Experimental results

Ca2(Mg4.6Al1.4)(Si2.5Al5.5)O20(OH)4 (clintonite) by measurement -> density 3.1 g/cm³
CoF3 (293 K) by measurement -> density 3.9 g/cm³